As measured, Li2AlBO4 (P21/c setting) is found to have a monoclinic angle β of 95.882 °.